## BaSi2 (298 K)
Experimental results
formation enthalpy: -36.6 kcal/mol

## NiBr2(H2O)3 (298 K)
Experimental results
formation enthalpy: -277.8 kcal/mol

## CaF2 (fluorite, 298 K)
Experimental results
formation enthalpy: -292.6 kcal/mol

## FeSi (298 K)
Experimental results
formation enthalpy: -18.38 kcal/mol